{"formula": "Pb", "source": "lab-measured", "vacancy formation energy [kJ/mol]": 48}